Ta (Im-3m, bcc, 773 K) was studied experimentally, and its Young's modulus equals 172 GPa.
As measured, Si (film, undoped LPCVD polysilicon, 50 nm indentation depth) is found to have a Young's modulus of 167 GPa.
As measured, Ca3(PO4)2 (ceramic, α, sintered at 1500 C, about 88% dense, 298 K) is found to have a Young's modulus of 87 GPa.
MoS2 (monolayer, approximate effective value from 2D in-plane stiffness, in the basal plane) was studied experimentally, and its Young's modulus equals 300 GPa.
As measured, Mg (P63/mmc, hcp, 99.98% purity, 293 K) is found to have a Young's modulus of 44 GPa.
As measured, ZrC (before irradiation) is found to have a Young's modulus of 402 GPa.
Fe (Im-3m, bcc, minimum over crystal directions, along [100]) was studied experimentally, and its Young's modulus equals 125 GPa.
Al (polycrystal, high purity, annealed) was studied experimentally, and its Young's modulus equals 69 GPa.
Al2O3 (ceramic, isotropic isopressed body, some porosity, 295 K) was studied experimentally, and its Young's modulus equals 368 GPa.
As measured, Al2O3 (polycrystal, α, commercial sol-gel fibre, density 3900 kg/m3) is found to have a Young's modulus of 385 GPa.
Zn (polycrystal, hexagonal) was studied experimentally, and its Young's modulus equals 98 GPa.
As measured, Ti3GeC2 is found to have a Young's modulus of 340 GPa.
As measured, SiO2 (amorphous, fused silica, flame hydrolysis (wet), Type III) is found to have a Young's modulus of 72 GPa.
As measured, As2Se3 (amorphous) is found to have a Young's modulus of 17 GPa.
As measured, Nb4AlC3 (ceramic, hot pressed, 1853 K) is found to have a Young's modulus of 241 GPa.
As measured, Ni76P24 (amorphous, quenched) is found to have a Young's modulus of 95 GPa.